GeSnS3
Band-gap energy: 2.23 eV

Cu2GeSe3
Band-gap energy: 0.78 eV

KEuGeS4
Band-gap energy: 1.71 eV

Li2CdGeSe4
Band-gap energy: 2.5 eV